Values from experiment

CoS (P63/mmc, β, NiAs type) | measured | unit cell a = 3.37 Å, c = 5.14 Å
Ca(BH4)2 (powder, F2dd, 91 K) | measured | unit cell a = 8.78 Å, b = 13.02 Å, c = 7.41 Å
Na2Al2Si3O10(H2O)2 (natrolite) | measured | unit cell a = 18.33 Å, b = 18.65 Å, c = 6.6 Å
In32ON17F43 (Ia-3, fluorite-derived) | measured | unit cell a = 10.54 Å
PbFI (P4/nmm, PbFCl type) | measured | unit cell a = 4.24 Å, c = 8.81 Å
ZrAl3 (tetragonal) | measured | unit cell a = 4.01 Å, c = 17.32 Å
CeRh4P8Ge4 (Im-3, filled skutterudite) | measured | unit cell a = 8.19 Å
KCr(SO4)2(H2O)12 (alum) | measured | unit cell a = 12.2 Å
TbBi (Fm-3m, NaCl type) | measured | unit cell a = 6.28 Å
Mn3Ag0.2Co0.8N (Pm-3m, polycrystal, antiperovskite, 298 K) | measured | unit cell a = 3.9 Å
Mo (Im-3m, bcc, high-purity compact metal) | measured | unit cell a = 3.15 Å
Li (P63/mmc, alpha, hcp (Mg type), below 72 K) | measured | unit cell a = 3.11 Å